Measured properties

Measurements on Ta (bcc, volume self-diffusion, for Ta) yield an activation energy of diffusion of 4.29 eV.

By experiment, one obtains for ZnS (for Cu) an activation energy of diffusion of 0.79 eV.

Measurements on InAs (for Au) yield an activation energy of diffusion of 0.7 eV.

Measurements on ZnO (for Zn) yield an activation energy of diffusion of 3.86 eV.

By experiment, one obtains for Pd (α, for H, 533 to 913 K) an activation energy of diffusion of 0.228 eV.

Measurements on Mg (P63/mmc, hcp, for Mg, in the basal plane, 773 to 903 K) yield an activation energy of diffusion of 1.43 eV.

By experiment, one obtains for W (bcc, for W) an activation energy of diffusion of 6.5 eV.

By experiment, one obtains for Fe (fcc, approximate, interstitial mechanism, for C) an activation energy of diffusion of 1.4744 eV.

By experiment, one obtains for Fe (above 300 K, for H) an activation energy of diffusion of 0.047 eV.

Measurements on Si (amorphous, film, hydrogenated a-Si:H, for D) yield an activation energy of diffusion of 1.53 eV.

Measurements on Ni (for Ni, 1423 to 1673 K) yield an activation energy of diffusion of 3.01 eV.

By experiment, one obtains for Fe (Im-3m, bcc, for Fe, 1067 to 1169 K) an activation energy of diffusion of 2.92 eV.

By experiment, one obtains for GaP (intrinsic, P4 pressure about 1 atm, for Ga, 1273 to 1463 K) an activation energy of diffusion of 4.5 eV.

By experiment, one obtains for Ge (interstitial component, for Cu, 1023 to 1173 K) an activation energy of diffusion of 0.18 eV.

Measurements on LiNaSO4 (bcc, for Cd) yield an activation energy of diffusion of 0.34 eV.

Measurements on GaAs (low concentration limit, for Au) yield an activation energy of diffusion of 1 eV.